Measured properties

## Hf (273 K)
Measured results
resistivity: 29.4 μΩ cm

## Ni2P (293 K)
Measured results
resistivity: 32 μΩ cm

## Rb (polycrystal, 200 K)
Measured results
resistivity: 7.49 μΩ cm

## Mo2C (hexagonal)
Measured results
resistivity: 71 μΩ cm

## Cu (film, thin film after annealing at 350 C)
Measured results
resistivity: 2.1 μΩ cm

## Pd0.925Cr0.075 (electrical conductivity, 373 K)
Measured results
resistivity: 42.7 μΩ cm

## YBa2Cu3O7 (ab-plane, normal state, in the basal plane, 300 K)
Measured results
resistivity: 110 μΩ cm

## Al (ideal resistivity, 295 K)
Measured results
resistivity: 2.68 μΩ cm

## Cu0.805Zn0.195 (polycrystal, 400 K)
Measured results
resistivity: 6.17 μΩ cm

## W (along [100], 194.65 K)
Measured results
resistivity: 3.22 μΩ cm

## Zr4Al3 (293 K)
Measured results
resistivity: 105.6 μΩ cm

## Au0.448Pd0.552 (60 wt% Au, 400 K)
Measured results
resistivity: 28.23 μΩ cm